- Er (4s, for Er): core-level binding energy (measured) 449 eV
- PdF2 (cubic (fluorite-type), 3d5/2, for Pd): core-level binding energy (measured) 337.9 eV
- Pt (4d5/2, referenced to C 1s = 284.6 eV, for Pt): core-level binding energy (measured) 314.1 eV
- P (2s (L1), for P): core-level binding energy (measured) 189 eV
- Sb (4p, unsplit, for Sb): core-level binding energy (measured) 99 eV
- CdS (powder, hexagonal, 2p3/2, for S): core-level binding energy (measured) 161.49 eV
- H3BO3 (1s, relative to Fermi level, for B): core-level binding energy (measured) 193.2 eV
- Pt (film, 4f5/2, for Pt): core-level binding energy (measured) 74.8 eV
- NaN3 (1s, terminal N atoms of azide, for N): core-level binding energy (measured) 399.3 eV
- Pr (3d5/2, for Pr): core-level binding energy (measured) 931.8 eV
- Cr (L2, for Cr): core-level binding energy (measured) 584 eV
- Sc2(SO4)3 (2p3/2, for Sc): core-level binding energy (measured) 405.1 eV
- Sm2SrAl2O7 (powder, 3d5/2, for Sm): core-level binding energy (measured) 1084.3 eV
- MoO3 (Mo 4p, for Mo): core-level binding energy (measured) 38 eV
- Rb (3d3/2, for Rb): core-level binding energy (measured) 113 eV
- RbCl (3s1/2, for Rb): core-level binding energy (measured) 322.2 eV